Laboratory data

composition	diffusion coefficient (experimental) [cm²/s]
AgBr (interdiffusion, about 5 mol% concentration difference, for Li, 573 K)	7.6e-08
UO2 (effective, from in-pile release analysis, for I, 1429 K)	6.8e-15
Ti0.9611Mo0.0271Zr0.0118 (Im-3m, bcc, ternary interdiffusion, main coefficient MoMo, Ti as solvent, for Mo, 1373 K)	9.96e-10
Cu (for Zn, 1322 K)	1e-08
Ni2Si (polycrystal, orthorhombic, volume diffusion, Ge tracer used in lieu of Si, for Ge, 983 K)	5e-15
AgI (for Cl, 453 K)	1.1e-10
Fe (α, for C, 1123 K)	4.4e-06
Al (interdiffusion, near 0 at.% Zn, for Zn, 713 K)	4.92e-10
ThO2 (Fm-3m, fluorite, reactor grade, for U, 1673 K)	2e-14
CuI (γ, for Ag, 621 K)	1.2e-06
Zr (P63/mmc, α, for Cu, in the basal plane, 1105 K)	1.2e-08
CoTe (P63/mmc, NiAs type, for Co, 1078 K)	1.5e-07
AgI (α, for Ag, 573 K)	2e-05
Si (rounded value, for B, 1423 K)	1e-12
Pr0.3Ce0.35Zr0.35O2 (fluorite, bulk, oxygen-deficient, Pt-loaded catalyst, for O, 973 K)	4e-14
Ge (for B, 1123 K)	1.3e-16
NaBr (for Na, 923 K)	3.62e-09
Mn0.197Ni0.803 (intrinsic (partial) coefficient, for Mn, 1223 K)	1.04e-10
Zr (P63/mmc, α, for Cu, in the basal plane, 1008 K)	2.52e-09
Cu (interdiffusion, 28.0 at.% Zn initially, for Zn, 973 K)	2.67e-10
Ag0.934Sn0.066 (polycrystal, for Ag, 989 K)	5.01e-10
Cu1.89Se (interdiffusion against Cu1.89Ag0.05Se, for Ag, 471 K)	2e-06
Mg (for Ce, 838 K)	5.4e-09
Al0.042Cr0.109Ni0.849 (austenitic (fcc), ternary interdiffusion, diagonal coefficient, solvent as dependent component, for Al, 1373 K)	5e-11